Task: give the experimental result for MgO (room or low temperature, not distinguished).
Answer: static permittivity 9.62

Q: What static permittivity has been measured for ZnAl2O4 (Fd-3m, ceramic, spinel, microwave frequency, sintered at 1425 C)?
A: 8.5.

Q: What static permittivity has been measured for Al2O3 (film, at 1 kHz)?
A: 9.

Task: give the experimental result for Pb(Ti0.48Zr0.52)O3 (ceramic, perovskite, tetragonal, poled, free (constant stress), c = poling axis, along c).
Answer: static permittivity 730

Q: What static permittivity has been measured for SiO2 (amorphous, at 1 MHz, high-hydroxyl low-alkali silica, 573 K)?
A: 3.96.

Task: give the experimental result for Ba3Mg0.5Zn0.5Ta2O9 (ceramic, microwave frequency, 0.1 wt% SiO2 added).
Answer: static permittivity 27

Task: give the experimental result for LiTaO3 (congruent, 48.5% Li/(Li+Ta), bulk).
Answer: static permittivity 43.4

Task: give the experimental result for NaF (at 5 kHz, 298 K).
Answer: static permittivity 5.08

Q: What static permittivity has been measured for SiO2 (amorphous, fused silica Corning 7940, at 1 kHz, 298 K)?
A: 3.83.

Task: give the experimental result for Zn2SiO4 (ceramic, willemite, at microwave frequency).
Answer: static permittivity 6.5

Q: What static permittivity has been measured for Bi24Fe2O39 (film, sputtered film on platinized silicon, annealed at or below 450 °C)?
A: 113.

Task: give the experimental result for HgS (α-HgS, in the basal plane).
Answer: static permittivity 18.2

Task: give the experimental result for K0.44Na0.52Li0.04Nb0.76Ta0.2Sb0.04O3 (ceramic).
Answer: static permittivity 1503

Q: What static permittivity has been measured for NH4H2PO4 (constant strain, along c)?
A: 13.8.

Q: What static permittivity has been measured for NaNO2 (along a, 298 K)?
A: 8.

Q: What static permittivity has been measured for SiC (P63mc, 6H, along c, 300 K)?
A: 10.3.